Measured properties

KAl3Si3O10(OH)2 (muscovite) | experimental | elastic constant C55 19.5 GPa
Mg2SiO4 (α) | experimental | elastic constant C55 81 GPa
CdS (P63mc, wurtzite) | experimental | elastic constant C55 15.33 GPa